| composition | refractive index, lab-measured |
|---|---|
| NaFe(SO4)2(H2O)6 (at 589 nm, amarillite, least principal value) | 1.532 |
| Ca5(PO4)3OH (at 589 nm, apatite, monoclinic crystals, presumably mean of beta and gamma, in the basal plane) | 1.65 |
| KNbO3 (at 1064.2 nm, orthorhombic, along b, 298 K) | 2.2574 |
| ZnTe (at 570 nm) | 3.1 |